Ni72Fe18Rh10 (film, 100 Å thick) by measurement -> saturation magnetostriction 0.7 10⁻⁶
Tb0.5Dy0.5 (P63/mmc, hcp, under 4.89 MPa axial compressive stress, along b, 77 K) by measurement -> saturation magnetostriction 5300 10⁻⁶